According to lab measurements, Cs8Cd4Sn42 (clathrate type I, 298 K) has a unit cell of a = 12.24 Å. In the laboratory, AmO2 (Fm-3m, fluorite) shows a unit cell of a = 5.39 Å. In the laboratory, Mg6Al2(OH)16CO3(H2O)4 (hydrotalcite, rhombohedral, a and c both doubled relative to observed cell) shows a unit cell of a = 6.13 Å, c = 46.15 Å. In the laboratory, BN (E phase (explosion phase), shock-synthesised, stabilised by several percent boron oxide) shows a unit cell of a = 11.14 Å, b = 8.06 Å, c = 7.4 Å. According to lab measurements, Ti3AlC2 (P63/mmc, powder, 312 MAX) has a unit cell of c = 18.62 Å. According to lab measurements, As2NiO4 (P42/mbc, Pb3O4 type) has a unit cell of a = 8.22 Å, c = 5.62 Å. According to lab measurements, PdSb (P63/mmc, NiAs type) has a unit cell of a = 4.08 Å. In the laboratory, Pb2Cu(PO4)(CrO4)(OH) (vauquelinite) shows a unit cell of a = 13.75 Å, b = 5.81 Å, c = 9.56 Å. According to lab measurements, Al2SiO5 (kyanite) has a unit cell of a = 7.13 Å, b = 7.85 Å, c = 5.57 Å. According to lab measurements, SrPd2Ge2 (I4/mmm, powder, ThCr2Si2 type) has a unit cell of a = 4.42 Å, c = 10.1 Å. In the laboratory, TlSb2F7 (monoclinic) shows a unit cell of a = 24.79 Å, b = 19.68 Å, c = 8.87 Å. In the laboratory, LiF shows a unit cell of a = 4.02 Å.